formula, source, refractive index
"KMg3AlSi3O10F2 (at 589 nm, synthetic end-member fluor-phlogopite, greatest principal value)", measured, 1.549
"CaF2 (at 587.6 nm, fluorite, relative to air, 293 K)", measured, 1.4339